Researchers measured GaAs (acceptor, As site, optical binding energy, for Si) and found that its defect level above the valence band is 34.5 meV.
Researchers measured GaAs (acceptor, Ga site, for Mg) and found that its defect level above the valence band is 30 meV.
When ZnSe (acceptor, for Na) is measured, the defect level above the valence band is 124 meV.
When ZnSe (film, shallow acceptor, approximate value, for N) is measured, the defect level above the valence band is 111 meV.
When GaAs (F-43m, zincblende, deep acceptor, for Sn) is measured, the defect level above the valence band is 167 meV.
Researchers measured GaN (P63mc, wurtzite, acceptor, N site (tentative), B-band, for Zn) and found that its defect level above the valence band is 650 meV.
When SiC (P63mc, 4H, acceptor, shallowest site, for B) is measured, the defect level above the valence band is 300 meV.
When GaSb (acceptor, Sb site, for Si) is measured, the defect level above the valence band is 9.4 meV.
When Ge (acceptor, interpretation not clear, for Pt) is measured, the defect level above the valence band is 40 meV.
Researchers measured InAs (acceptor, for Zn) and found that its defect level above the valence band is 25 meV.
When GaAs (acceptor, isolated impurity in bulk, for Be) is measured, the defect level above the valence band is 28 meV.
When SiC (P63mc, 6H, acceptor, hexagonal site, for B) is measured, the defect level above the valence band is 698 meV.